Values from experiment

| compound | Curie temperature [K], lab-measured |
|---|---|
| Fe86B14 (amorphous, melt-spun ribbon, 11B-enriched) | 556 |
| Ce0.4Pr0.6Al2 (in 19 kOe field) | 23 |